Measured properties

compound	unit cell (lab-measured)
Sm (α, rhombohedral, hexagonal cell, 297 K)	a = 3.629 Å, c = 26.207 Å
CsCl	a = 4.11 Å
Sr4CuMn2O9 (P321)	a = 9.592 Å, c = 7.811 Å
Cu2CdSiS4 (orthorhombic)	c = 6.251 Å
Ni2Si (δ)	a = 7.054 Å, b = 4.988 Å, c = 3.72 Å
Ni5P4 (P63mc, Ni5P4 type)	a = 6.798 Å
SrAl3(OH)6(AsO4)(SO4) (R-3m, kemmlitzite)	a = 7.027 Å, c = 16.51 Å
TlPO4 (β-CrPO4 type)	a = 5.395 Å, b = 8.01 Å, c = 7.071 Å
ThAl (CrB type)	a = 4.42 Å, b = 11.45 Å, c = 4.19 Å
LiNaB4O7	a = 13.326 Å, b = 14.072 Å, c = 10.238 Å
Cu2MnGeS4 (wurtz-stannite, 300 K)	a = 7.608 Å, b = 6.511 Å, c = 6.236 Å
NdGaSb2 (tetragonal)	a = 4.349 Å, c = 44.579 Å
NaClO3 (powder, 522 K)	a = 6.651 Å
Gd (P63/mmc, hcp, 293 K)	a = 3.629 Å, c = 5.759 Å
Mn4Si7	c = 17.463 Å
SiO2 (silica-ZSM-23 (MTT), porosil framework, may contain organic template)	a = 21.5 Å, b = 11.1 Å, c = 5 Å
YbFe2Ge2 (I4/mmm, CeAl2Ga2 type)	a = 3.924 Å, c = 10.503 Å
La2CuO4 (tetragonal subcell)	a = 3.8 Å
Ba14Li6N6Na10 (F-43m, 293 K)	a = 17.799 Å
FeOF (P42/mnm, rutile)	c = 3.043 Å
YbNi2B2C (I4/mmm, 298 K)	c = 10.607 Å
TlI (orthorhombic (B33), 298 K)	a = 5.251 Å, b = 12.92 Å, c = 4.582 Å
NdPO4 (hexagonal)	a = 6.99 Å, c = 6.35 Å
Na2Ta4O11 (R-3c, natrotantite)	a = 6.198 Å